Q: What refractive index has been measured for Li4SiO4 (P21/m, at 589 nm, greatest principal value)?
A: 1.614.